Laboratory data

By experiment, one obtains for Yb2(SO4)3(H2O)8 (X-ray density) a density of 3.27 g/cm³.
Measurements on Ca3Cr2(SiO4)3 (Ia-3d, uvarovite) yield a density of 3.895 g/cm³.